Laboratory data

## BaTiO3 (ceramic, normally sintered, coarse-grained, poled)
Lab-measured results
piezoelectric coefficient d33: 355 pC/N

## K0.5Na0.5NbO3 (ceramic, orthorhombic, air-fired)
Lab-measured results
piezoelectric coefficient d33: 80 pC/N

## Na0.5K0.5NbO3 (film, orthorhombic, effective, film transferred to polymer substrate)
Lab-measured results
piezoelectric coefficient d33: 120 pC/N

## CdSe
Lab-measured results
piezoelectric coefficient d33: 7.8 pC/N

## BaTiO3 (ceramic, approximate value)
Lab-measured results
piezoelectric coefficient d33: 190 pC/N

## PbZr0.4Ti0.6O3 (film, epitaxial c-axis film clamped on Nb-doped SrTiO3 (100), zero DC bias, at 17 kHz, along c)
Lab-measured results
piezoelectric coefficient d33: 45 pC/N

## PbZn0.3067Nb0.6133Ti0.08O3 (perovskite, poled along pseudocubic [111], along [111])
Lab-measured results
piezoelectric coefficient d33: 84 pC/N

## ZnS (hexagonal 6mm)
Lab-measured results
piezoelectric coefficient d33: 3.23 pC/N